formula	Curie-Weiss temperature (lab-measured) [K]
NiS2 (4 to 440 K)	-2100
Ho2Ti2O7 (demagnetisation corrected)	1.9
CoSO4 (Curie-Weiss fit to paramagnetic susceptibility)	-45
(NH4)2Co(SO4)2(H2O)6	-22
MnCr2O4 (Fd-3m, spinel)	-350
YbCrO3 (Yb3+ contribution to susceptibility only, along a)	-12
Ho3Ni7B2 (P63/mmc)	1
Y3Fe5O12 (amorphous, twin-roller quenched)	-500